[experimental] GaSb2S3Se (monoclinic): monoclinic angle β = 90 °
[experimental] AmF4 (monoclinic): monoclinic angle β = 126 °
[experimental] RbMnF4 (monoclinic, 298 K): monoclinic angle β = 91 °
[experimental] NbOCl2 (monoclinic): monoclinic angle β = 105 °
[experimental] FeSO4(H2O)7 (melanterite): monoclinic angle β = 106 °
[experimental] Na9La(Ge2Se6)2 (monoclinic): monoclinic angle β = 107 °
[experimental] Na0.77CoO2 (powder, monoclinic, ABCABC oxygen packing): monoclinic angle β = 111 °
[experimental] In3Pb4Bi7S18 (monoclinic): monoclinic angle β = 97 °